composition	diffusion coefficient (lab-measured) [cm²/s]
CoO (tracer self-diffusion, in 1 atm O2, for Co, 1421 K)	9.5e-09
Fe (bcc, approximate value, for C, 773 K)	6.3e-08